Band gap
- SnSe2: 1.0 eV
- SnWO4 (α): 1.7 eV